Measured properties

composition	unit cell (measured)
Ho4Th5S16 (monoclinic, B-centred cell)	a = 16.1 Å, b = 10.39 Å, c = 13.43 Å
W5Si3 (P63/mcm, hexagonal)	a = 7.19 Å, c = 4.85 Å
CrB (orthorhombic)	a = 2.95 Å
TiB2 (hexagonal, given as Burgers vector equal to a)	a = 3.03 Å
CaMn2O4 (marokite)	a = 9.71 Å, b = 10.03 Å, c = 3.162 Å
SiO2 (α-tridymite)	b = 17.216 Å
Ba7.96Ga15.9Sn30.05 (I-43m, 4.1e+19 carriers per cm³, type-VIII clathrate, n-type, 300 K)	a = 11.6 Å
IrSn (NiAs type)	a = 3.99 Å
Ho3F(Si3O10) (fluorthalenite type)	a = 7.309 Å, b = 11.117 Å, c = 10.378 Å
Pb(Zr0.49Ti0.51)0.94Mn0.021Sb0.016Dy0.012W0.012O3 (P4mm, ceramic, tetragonal perovskite, 298 K)	a = 4.034 Å, c = 4.122 Å
Nb44Co6Al36C14 (Fd-3m, eta (filled Ti2Ni type))	a = 11.7 Å
NaSmTiO4 (tetragonal)	a = 3.77 Å, c = 12.59 Å
Ga2Ni3 (P63/mmc, NiAs type)	a = 3.995 Å, c = 4.98 Å
Eu2GeSe4 (powder, α, monoclinic, 296 K)	a = 6.964 Å, b = 7.055 Å, c = 8.4 Å
Ta2C (β, hexagonal)	c = 4.945 Å
Sr1.85Nd0.15FeMoO6 (I4/m, polycrystal, tetragonal double perovskite)	a = 5.568 Å, c = 7.902 Å
Na2MgFeF7 (orthorhombic weberite)	a = 7.25 Å, b = 10.26 Å, c = 7.49 Å
Cs2Mn(NH2)4 (monoclinic)	a = 7.08 Å, b = 9.3 Å, c = 12.35 Å
Tm8S11	a = 3.749 Å, b = 12.616 Å, c = 34.932 Å
RbPbBi3S6 (hexagonal)	a = 4.099 Å, c = 23.73 Å
Ag3Pb2Sb3S8 (diaphorite, monoclinic)	a = 15.86 Å
Ag0.32Pb5.09Bi8.55Se6.08S11.92 (weibullite)	a = 53.68 Å, b = 4.11 Å, c = 15.4 Å
SiO2 (α-quartz (low))	a = 4.91 Å, c = 5.39 Å
Al2(SO4)3(H2O)17 (alunogen)	a = 7.42 Å, b = 26.97 Å, c = 6.062 Å